| compound | refractive index, experimental |
|---|---|
| CaMgSi2O6 (at 589 nm, diopside, least principal value) | 1.7 |
| KCa4FSi8O20(H2O)8 (apophyllite, Li light, optically positive sample, along c) | 1.5 |
| CaF2 (at 1500 nm, 293 K) | 1.4 |
| Au ((110) face, at 2480 nm, electropolished) | 0.39 |
| ZnS (at 400 nm, cubic -43m) | 2.5 |
| TeO2 | 2.3 |
| Cu3Al4(PO4)3(OH)9(H2O)4 (at 589 nm, zapatalite, in the basal plane) | 1.6 |
| FeSi2 (film, at 590.4 nm, defect CsCl, metallic phase, epitaxial on Si) | 3.3 |
| SrWO4 (I41/a, at 808 nm, scheelite, along c) | 1.9 |
| SrTiO3 (at 632.8 nm) | 2.4 |
| Ca4O3Cl2(H2O)15 (at 589 nm, least principal value) | 1.5 |
| Ca0.73Mg1.27Si2O6 (at 589 nm, clinopyroxene, greatest principal value) | 1.7 |
| NaCa2Mg5Si7AlO22(OH)2 (at 589 nm, edenite, greatest principal value) | 1.6 |
| CaSiO3 (wollastonite, mean of principal indices) | 1.6 |
| Si3N4 (amorphous, film, at 633 nm, magnetron sputtered at 100 C) | 2.1 |
| AsS (at 740 nm, realgar, least principal value, 298 K) | 2.5 |
| KH2PO4 (at 633 nm, tetragonal -42m, along c) | 1.5 |
| TiO2 (film) | 2.3 |
| S (at 527 nm, orthorhombic (rhombic), middle principal value) | 2.1 |
| CaAl2Si2O8 (P-1, at 589 nm, anorthite, greatest principal value) | 1.6 |
| CsBr (typical value) | 1.7 |
| MgF2 (at 225.4 nm) | 1.4 |
| CuI (F-43m, at 10600 nm, zincblende) | 2.2 |
| ZnS (F-43m, at 800 nm, zincblende) | 2.3 |
| W (at 1460 nm, 298 K) | 2.8 |
| LiNbO3 (R3c, at 633 nm, near-stoichiometric, in the basal plane) | 2.3 |
| NaPO3 (at 589 nm, soluble form, single index listed) | 1.5 |
| SiO2 (quartz, visible light, along c) | 1.6 |
| Ag (at 560 nm, 273 K) | 0.12 |
| Mn3O4 (at 589 nm, hausmannite, in the basal plane) | 2.5 |
| SiO2 (at 5000 nm, quartz, in the basal plane) | 1.4 |
| Ca2Fe(CN)6(H2O)12 (at 589 nm, triclinic, greatest principal value) | 1.6 |